Reported measurements

As measured, Cr0.0175U0.9825 (β) is found to have a superconducting temperature of 0.75 K.

LuBa2Cu3O7 (Pmmm, 123, maximum Tc; O7-delta) was studied experimentally, and its superconducting temperature equals 93 K.

As measured, Bi1.6Pb0.4Sr1.6Ca2Cu2.8O9.2 (Fmmm, polycrystal, 2223, nominal starting composition, maximum of specific heat anomaly) is found to have a superconducting temperature of 106.9 K.

As measured, YBa2Cu3O7 (ceramic, fully oxygenated, slightly overdoped) is found to have a superconducting temperature of 92 K.

As measured, Nb3Sn (Pm-3n, A15, highest reported, composition may deviate from 3:1) is found to have a superconducting temperature of 18 K.

Ba0.6K0.4BiO3 (optimal stoichiometry) was studied experimentally, and its superconducting temperature equals 31 K.

W7Re13B was studied experimentally, and its superconducting temperature equals 7.1 K.

As measured, Bi2Sr2CuO6 is found to have a superconducting temperature of 10 K.

KFe2As2 (approximate) was studied experimentally, and its superconducting temperature equals 3 K.

As measured, Bi5Tl3 is found to have a superconducting temperature of 6.4 K.

Al (bulk value) was studied experimentally, and its superconducting temperature equals 1.1 K.

YBa2Cu3O7 (approximate; oxygen content 7-delta) was studied experimentally, and its superconducting temperature equals 92 K.

Bi2Sr2CuO6 (approximate, oxygen content 6+y) was studied experimentally, and its superconducting temperature equals 11 K.

As measured, HgBa2Ca2Cu3O8 (oxygen excess delta) is found to have a superconducting temperature of 133 K.

RhSe2 (Pa-3, C2) was studied experimentally, and its superconducting temperature equals 6 K.

Li2Pd3B (specific heat jump, zero field) was studied experimentally, and its superconducting temperature equals 7 K.

As measured, CaC6 (bulk sample) is found to have a superconducting temperature of 11.5 K.

Tb0.8Th0.2FeAsO (P4/nmm, ZrCuSiAs type) was studied experimentally, and its superconducting temperature equals 52 K.

La1.9Sr0.1CuO3.95 (powder, onset of Meissner effect, approximate) was studied experimentally, and its superconducting temperature equals 32 K.

As measured, La2CuO4.12 (Fmmm, powder) is found to have a superconducting temperature of 42 K.

As measured, HgBa2CuO4 (film, Hg-1201, onset, c-axis oriented, in-situ grown film on SrTiO3) is found to have a superconducting temperature of 75 K.

Ta11Nb34Hf8Zr14Ti33 (bcc, arc melted, nominal composition) was studied experimentally, and its superconducting temperature equals 7.5 K.

As measured, Nb3In is found to have a superconducting temperature of 8 K.

La1.92Sr0.08CuO4 (film, single-crystal thin film) was studied experimentally, and its superconducting temperature equals 12 K.

As measured, YBa2Cu3O6.5 (ortho-II, plateau value, oxygen content near 6.5) is found to have a superconducting temperature of 60 K.

As measured, NbC0.3N0.7 is found to have a superconducting temperature of 18 K.

Y0.5Gd0.5Ba2Cu3O7 was studied experimentally, and its superconducting temperature equals 89 K.

Mo6Pb0.9S7.5 (Mo6PbS8 type) was studied experimentally, and its superconducting temperature equals 15.2 K.

Cr5Mo35W12Re35Ru13C20 (β-Mn type) was studied experimentally, and its superconducting temperature equals 5.49 K.

As measured, NbN (Fm-3m, film, B1 type, sputtered film, Tco) is found to have a superconducting temperature of 15.4 K.

YBa2Cu3O7 (Y123) was studied experimentally, and its superconducting temperature equals 93 K.

Ga5V2 (tetragonal (Mn2Hg5 type)) was studied experimentally, and its superconducting temperature equals 3.55 K.